formula, source, formation enthalpy [kJ/mol]
"Bi2Se3 (R-3m, tetradymite type, 273 K)", lab-measured, -140
"C (Fd-3m, diamond, from graphite, 298 K)", lab-measured, 1.9
"La2O3 (P-3m1, A-type (hexagonal), 298.15 K)", lab-measured, -1790
"RbI (Fm-3m, rock-salt, 298 K)", lab-measured, -328
"Sn (gray, relative to white tin, 298 K)", lab-measured, -2.1
"Ga2S3 (cubic, 298 K)", lab-measured, -516
"NbGe0.54 (tetragonal α-Nb5Ge3, 298 K)", lab-measured, -61
VI2 (298 K), lab-measured, -252
TiF4 (298.15 K), lab-measured, -1650
Cs2CO3, lab-measured, -1130
PrBr3 (298.15 K), lab-measured, -891
MnCO3 (298 K), lab-measured, -918
"Ni6P5 (relative to white phosphorus, 298 K)", lab-measured, -556
Ag3TlSe2 (298 K), lab-measured, -117
"CuP2 (P21/c, 298.15 K)", lab-measured, -121
Na2O2 (298 K), lab-measured, -512
H3PO4 (298.15 K), lab-measured, -1280
KAl3Si3O10(OH)2 (298.15 K), lab-measured, -5980
"Na2TiO3 (cubic, 298 K)", lab-measured, -1550
"MnSiO3 (rhodonite, 298.15 K)", lab-measured, -1320
Rh2O3 (298 K), lab-measured, -382
Mg(NO3)2 (298 K), lab-measured, -791
UB12 (298 K), lab-measured, -433
MnBr2 (298 K), lab-measured, -384
Cs2CrO4 (orthorhombic), lab-measured, -1430
WOCl4 (298.15 K), lab-measured, -671
Co2C (298 K), lab-measured, 17
HgCl2 (298 K), lab-measured, -228
NiO (298 K), lab-measured, -244
"Fe4N (γ', 298 K)", lab-measured, -11
UF4(H2O)2.5 (298.15 K), lab-measured, -2670
"LuCl3 (C2/m, 298 K)", lab-measured, -953